Laboratory data

[experimental] TaC (face-centred cubic): unit cell = a = 4.458 Å
[experimental] CuZn (Pm-3m, CsCl type): unit cell = a = 2.946 Å